LiF (film, at 550 nm) was studied experimentally, and its refractive index equals 1.36. As measured, CaC2 (at 589 nm, tetragonal, single value) is found to have a refractive index of 1.75.